compound & method & static permittivity \\
\hline
Al2O3 (R-3c, α) & experiment & 10.1 \\
Sr2Nb2O7 (at 100 kHz) & experiment & 42 \\